| composition | defect level below the conduction band [eV], measured |
|---|---|
| Si (donor, substitutional, hydrogenated sample, for Rh) | 0.54 |
| Si (donor, for P, 300 K) | 0.04 |
| SrF2 (2+ ground state, optical photoionization threshold, for Yb, 298 K) | 3 |
| Ge (substitutional, 2-/3- transition, for Cu) | 0.26 |
| Si (anneals out at 150 C, for Ni) | 0.14 |
| Si (electron trap, 1 MeV electron irradiated, for vacancy-oxygen pair) | 0.18 |
| Ge (for Ag) | 0.1 |
| Ge (donor, substitutional, ionisation energy, for Sb) | 0.0095 |
| SrSi2O2N2 (electron trap, 3+/2+ transition, Sr site, for Ho) | 1.04 |
| Si (acceptor, substitutional, for Pt) | 0.23 |
| GaP (acceptor, one of two levels, for Ni) | 0.82 |
| SiC (P63mc, 4H, acceptor, second of two levels listed, for V) | 0.97 |
| CaF2 (divalent rare-earth ion, photoionization threshold, for Tm, 300 K) | 2.95 |
| TiO2 (Sn4+ substituting Ti4+, for Sn) | 0.4 |
| Lu2SiO5 (3+ ground state, optical photoionization threshold, approximate, for Ce) | 3.8 |
| SiC (P63mc, 4H, single donor (0/+), hexagonal and cubic sites, EH7, for C vacancy) | 1.5 |
| SiC (4H, deep donor (+/0), approximate optical photoionization threshold, for W) | 1.45 |
| Si (level E250, hydrogenated n-type, for Pt-H complex) | 0.5 |
| GaN (N-vacancy-related, compatible with extended defects, for N vacancy) | 0.23 |
| Si (Pd-related centre, probably Td symmetry, for Pd) | 0.22 |
| SiC (4H, quasi-cubic site, X defect, semi-insulating sample, for hydrogenated carbon vacancy, 77 K) | 1.36 |
| Si (electron-irradiated, peak near 220 K, assignment not resolved between the two defects, for divacancy or P-vacancy pair) | 0.4 |
| GaP (donor, isolated, P site, approximate, for O) | 0.9 |
| Ge (acceptor, -/2-, substitutional, for Au) | 0.215 |
| Si (substitutional, for Au) | 0.5 |
| InP (Fe2+ (5E) ground state, optical threshold, approximate, for Fe, 4.2 K) | 0.65 |
| GaAs (deep donor, optical ionisation energy, for excess-As-related intrinsic defect) | 0.72 |
| GaN (film, acceptor-type, Fe-related defect, Arrhenius activation energy, HEMT buffer layer, for Fe) | 0.63 |
| Si (acceptor, charge transition =/-, for divacancy) | 0.24 |
| GaAs (E3 trap, apparent activation energy, suggested identity, for As vacancy-As interstitial pair) | 0.3 |
| SiC (R3m, 15R, donor, thermal ionization energy at nitrogen concentration about 3e18 cm-3, for N) | 0.032 |
| NaBr (donor, thermal dissociation energy W from exp(-W/2kT), additively coloured crystal, for F centre) | 1.6 |